{"formula": "Ag (at 10600 nm)", "source": "measured", "refractive index": 10.7}
{"formula": "C (Fd-3m, diamond, red light)", "source": "measured", "refractive index": 2.414}
{"formula": "KBr (film, infrared)", "source": "measured", "refractive index": 1.52}
{"formula": "ZnSO4(H2O)7 (at 656.3 nm, goslarite, least principal value)", "source": "measured", "refractive index": 1.4544}
{"formula": "CaMg(CO3)2 (powder, dolomite, mean index)", "source": "measured", "refractive index": 1.61}
{"formula": "LiMnPO4 (at 589 nm, greatest principal value)", "source": "measured", "refractive index": 1.673}
{"formula": "BeBaF4 (at 589 nm, middle principal value)", "source": "measured", "refractive index": 1.456}
{"formula": "Be3Al2Si6O18 (at 589 nm, beryl, flux-grown synthetic emerald, iron added, along c)", "source": "measured", "refractive index": 1.574}